Reported measurements

MgMn2O4 (tetragonally distorted spinel, face-centred pseudo-cubic cell, 298 K) | measured | unit cell a = 8.128 Å
Al2O3 (θ, contains trace water) | measured | unit cell a = 11.24 Å, c = 11.74 Å
Xe (Fm-3m, fcc, 58 K) | measured | unit cell a = 6.2 Å
NaFe3Al6(BO3)3Si6O18(OH)4 (R3m, schorl) | measured | unit cell a = 15.992 Å, c = 7.172 Å